Laboratory data

In the laboratory, WC (hexagonal) shows a Young's modulus of 710 GPa.
In the laboratory, Mg80Y10Cu10 (amorphous, metallic glass ribbon) shows a Young's modulus of 46 GPa.
According to lab measurements, W (297 K) has a Young's modulus of 409.2 GPa.
According to lab measurements, Ag (polycrystal, as-cast, 99.2% dense) has a Young's modulus of 82.6 GPa.
According to lab measurements, Ta has a Young's modulus of 190 GPa.
According to lab measurements, Si3N4 (ceramic, β, hot-pressed at 1800 C, glassy grain boundary phase) has a Young's modulus of 314 GPa.
According to lab measurements, SrF2 (polycrystal, cubic, 293 K) has a Young's modulus of 90 GPa.
In the laboratory, Ni shows a Young's modulus of 205.4 GPa.
According to lab measurements, Ag (polycrystal, annealed, commercial purity) has a Young's modulus of 83 GPa.
In the laboratory, Ni3Sn4 (C2/m, monoclinic) shows a Young's modulus of 133.3 GPa.
In the laboratory, Ta (1366 K) shows a Young's modulus of 165 GPa.
According to lab measurements, Ge (isotropic aggregate from single-crystal elastic data) has a Young's modulus of 131.6 GPa.